compound, source, defect level above the valence band [eV]
"Si (Fd-3m, diamond, acceptor, for B)", experimental, 0.045